Experimental results

In the laboratory, U (α, orthorhombic A20, 293 K) shows a unit cell of a = 2.858 Å, b = 5.877 Å, c = 4.955 Å.
In the laboratory, GaN (hexagonal) shows a unit cell of a = 3.18 Å, c = 5.16 Å.
In the laboratory, PuPd2Sn shows a unit cell of a = 10.053 Å, b = 4.502 Å, c = 7.065 Å.
According to lab measurements, Tl1.8Ca0.02Ba2Cu1.1O6.3 (Tl2021, body-centered tetragonal) has a unit cell of a = 3.859 Å, c = 23.152 Å.
According to lab measurements, LiAlTiO4 (spinel, Li on tetrahedral sites) has a unit cell of a = 8.34 Å.
According to lab measurements, TlI (TlI type (B33)) has a unit cell of a = 5.24 Å, b = 4.57 Å, c = 12.92 Å.
According to lab measurements, Al72.5Mn17.4Si10.1 (Pm-3, α, 1/1 cubic approximant) has a unit cell of a = 12.68 Å.
According to lab measurements, HgBa2Ca5Cu6O14 (tetragonal, oxygen content 14+delta) has a unit cell of a = 3.852 Å, c = 25.26 Å.